Measured properties

## Si (crystalline)
Experimental results
band gap: 1.12 eV

## GaSe (hexagonal, 298 K)
Experimental results
band gap: 2.03 eV

## Te (direct, 300 K)
Experimental results
band gap: 0.35 eV

## CoSb3 (skutterudite, p-type, low-temperature quantum oscillations, Shubnikov-de Haas)
Experimental results
band gap: 0.04 eV

## HfO2 (film, MOCVD film on Ge)
Experimental results
band gap: 5.6 eV

## Al2O3 (amorphous, film, 4 nm ALD film, O 1s energy loss)
Experimental results
band gap: 7.0 eV

## Ga0.5In0.5As
Experimental results
band gap: 0.75 eV

## GaSb (cubic, 298 K)
Experimental results
band gap: 0.67 eV

## ZnO (P63mc, wurtzite, direct, intrinsic, 298 K)
Experimental results
band gap: 3.4 eV

## Sb2Te3 (R-3m, tetradymite type)
Experimental results
band gap: 0.28 eV

## CuI (zincblende, direct, T up to about 10 K, 10 K)
Experimental results
band gap: 3.12 eV

## CdTe (F-43m, ZnS type)
Experimental results
band gap: 1.6 eV

## Ga2O3 (β, indirect, ARPES)
Experimental results
band gap: 4.85 eV

## GaAs (direct)
Experimental results
band gap: 1.52 eV

## Li2Ga2GeS6 (orthorhombic, approximate value)
Experimental results
band gap: 3.36 eV

## Si (Varshni fit, extrapolated to 0 K, 0 K)
Experimental results
band gap: 1.17 eV

## CdSiP2 (I-42d, chalcopyrite, 0 K)
Experimental results
band gap: 2.2 eV

## GaAs (n+ layer, rounded value)
Experimental results
band gap: 1.4 eV

## PbSe (Fm-3m, rock-salt, direct, 300 K)
Experimental results
band gap: 0.29 eV

## BP
Experimental results
band gap: 2.02 eV

## ZnTe (zincblende, direct, 300 K)
Experimental results
band gap: 2.28 eV

## CaAlSiN3 (Cmc21, orthorhombic)
Experimental results
band gap: 4.91 eV

## GaAs (direct, 0 K)
Experimental results
band gap: 1.53 eV

## PbO (P4/nmm, α-PbO litharge, tetragonal)
Experimental results
band gap: 1.92 eV